HgGa2S4 exhibits a bandgap of about 2.84 eV. CuGaSe2 is characterized by a bandgap of about 1.68 eV.